For RuSb₂, the band gap is about 0.3 eV.

Eg(Ag₃SbS₃) = 1.8 eV.

How wide is the band gap in Sn₂SbS₂I₃? It's 1.5 eV.

The accepted value for the band gap of CoSb₂ is 0.17 eV.

NdOs₄Sb₁₂ is metallic, so its band gap is 0 eV.

SbSI is a semiconductor with a band gap of 1.84 eV.